Measurements on CuFeS2 (chalcopyrite, white light (3050 K source), relative to pyrite 54.5%, mean over orientations, 298 K) yield a reflectance of 44 %.
By experiment, one obtains for UO2 (at 546 nm, uraninite, natural mineral, may contain Th, Pb, rare earths) a reflectance of 13.6 %.
By experiment, one obtains for Fe (at 2000 nm, polished, near-normal incidence) a reflectance of 78 %.
By experiment, one obtains for BaTiO3 (polycrystal, at 4e+06 nm) a reflectance of 82.4 %.
Measurements on W (at 2000 nm) yield a reflectance of 85 %.
Measurements on TiO2 (P42/mnm, rutile, visible light) yield a reflectance of 20 %.
By experiment, one obtains for Al (film, at 850 nm, reflectance minimum) a reflectance of 86 %.
Measurements on TiN0.4C0.6 (at 650 nm) yield a reflectance of 40 %.
Measurements on Bi (at 546 nm, trigonal, R2, higher of two polarised values, in air) yield a reflectance of 67.2 %.
By experiment, one obtains for Ge (at 413.3 nm, derived from ellipsometric dielectric constants) a reflectance of 46.3 %.
Measurements on UO2 (at 546 nm, uraninite, natural mineral, in air) yield a reflectance of 13.6 %.
By experiment, one obtains for ZnS (P63mc, at 580 nm, wurtzite) a reflectance of 16.3 %.